Values from experiment

composition, source, Néel temperature [K]
"ZnCr2O4 (spinel, magnetostructural transition)", measured, 12.5
Nd2CuO4 (tetragonal), measured, 276
"TbNiSi2 (Cmcm, CeNiSi2 type)", measured, 37.6
SrFe2As2 (coincides with tetragonal-orthorhombic transition), measured, 205